Experiments find that CsCl (Fm-3m, NaCl type, for Cs-Cl) has a bond length of 3.51 Å.

Experiment gives CuWO3F2 (P21/m, for Cu-O) a bond length of 1.9 Å.